Values from experiment

- Pb5(SiO4)(VO4)2 (hexagonal, Hill average of single-crystal stiffnesses, 298 K): Poisson's ratio (lab-measured) 0.292
- Cu0.7Zn0.3 (70-30 brass, average of handbook values): Poisson's ratio (lab-measured) 0.33
- Zn (P63/mmc, A3): Poisson's ratio (lab-measured) 0.249
- Cu (polycrystal, 99.9% purity): Poisson's ratio (lab-measured) 0.355